Measured properties

composition & method & unit cell \\
\hline
MgCaAl(PO4)2(OH)(H2O)4 (overite, orthorhombic) & experiment & c = 7.107 Å \\
K (Im-3m, bcc) & experiment & a = 5.22 Å \\
NbSn2 (orthorhombic) & experiment & a = 5.648 Å \\
KNiF3 (perovskite-type) & experiment & a = 4.012 Å \\
SrSnO3 (powder, GdFeO3-type perovskite) & experiment & a = 5.708 Å, b = 5.704 Å, c = 8.066 Å \\
Gd3Sc2Ga3O12 (cubic garnet) & experiment & a = 12.57 Å \\
Ti2.06Mo (Im-3m, powder, bcc, nominal composition, hydrogen-free, annealed, 298 K) & experiment & a = 3.207 Å \\
Mn2As (P4/nmm, Cu2Sb type) & experiment & a = 3.76 Å, c = 6.27 Å \\
PbBi4Te7 (P-3m1, kochkarite) & experiment & a = 4.426 Å, c = 23.892 Å \\
Mo2O5.6F0.4 (orthorhombic, Mo2O5(OH) type, 298 K) & experiment & a = 3.878 Å, b = 13.96 Å, c = 3.732 Å \\
YB66 (Fm-3c, YB66 type, boron-rich sample) & experiment & a = 23.446 Å \\
Sr2Sm3F(SiO4)3 (P63/m, apatite) & experiment & a = 9.576 Å, c = 7.048 Å \\
YbI3 (hexagonal) & experiment & a = 7.434 Å, c = 20.72 Å \\
NiMnSb (half-Heusler) & experiment & a = 5.904 Å \\
NH4Br (Fm-3m, B1 (rock-salt), high-temperature phase, above 411 K) & experiment & a = 6.91 Å \\
K0.68Na0.32AlSiO4 (trikalsilite, hexagonal, composition approximate, about 30 wt% NaAlSiO4) & experiment & a = 15.4 Å, c = 8.6 Å \\